Experimental results

## PuO2 (ceramic, sintered, zero porosity, 700 K)
Measured results
thermal conductivity: 4.2 W/(m K)

## CaF2 (cubic, 300 K)
Measured results
thermal conductivity: 9.7 W/(m K)

## Si (Fd-3m, diamond, 293 K)
Measured results
thermal conductivity: 153 W/(m K)

## ZrB2 (ceramic, hot pressed, 97.4% dense, grain size 11 um, 1416 K)
Measured results
thermal conductivity: 92 W/(m K)